formula, source, transition pressure [GPa]
"HoH3 (hexagonal (hcp metal sublattice), to fcc metal sublattice)", measured, 7.8
"CaSiO3 (to cubic perovskite-type structure, approximate)", measured, 15
"Rb (Rb III, to Rb IV (unidentified structure), 298 K)", measured, 16
"Tb2O3 (C2/m, B-type, to A-type hexagonal)", measured, 12
"Se (Se-V, to Se-VI (bcc))", measured, 140
"K (to fcc, 300 K)", measured, 11
"H2O (ice V, to ice VI, 253.15 K)", measured, 0.62
"NH4NO3 (III, to II, 338.2 K)", measured, 0.08
"Hg0.98Mn0.02S (F-43m, sphalerite, to cinnabar, on loading)", measured, 1.2
"PbHfO3 (orthorhombic (III), to phase IV of undetermined structure, approximate)", measured, 45
"NaClO3 (between phases II and III, 343 K)", measured, 3.2
"MgSiO3 (enstatite, to majorite, 1973 K)", measured, 17
"LiKSO4 (to amorphous, reversible, metastable amorphization)", measured, 13
"Bi (III, to Bi V, 298 K)", measured, 7.7
"AlN (P63mc, polycrystal, wurtzite, to B1 type, shock compression, grain size 5-7 um, approximate)", measured, 20
"Dy (hP2 (Mg type), to hR3 (Sm type), 298 K)", measured, 7
Te (second transition), measured, 4.4
"KHSO4 (I, to II, 463.6 K)", measured, 0.098
"HgO (I4/mmm (tentative), to NaCl structure, on pressure increase, 298 K)", measured, 26
"Sc (tP4, to undetermined structure)", measured, 104
"CsMnO4 (II, to III, 273 K)", measured, 4.1
"Pm (hc stacking, to c (cubic close-packed))", measured, 10
"K8Si46 (Pm-3n, type-I clathrate, to amorphous, after volume collapse at lower pressure)", measured, 32
"H2O (amorphous, low density amorphous ice, to high density amorphous ice, on compression, 77 K)", measured, 0.6